GaAs0.25Sb0.75
Band gap: 0.68 eV

UCoGa5
Band gap: 0 eV